Experimental results

| compound | piezoelectric coefficient d14 [pC/N], lab-measured |
|---|---|
| TeO2 (tetragonal 422, 298 K) | 8.1 |
| SiO2 (α-quartz, 298 K) | -0.67 |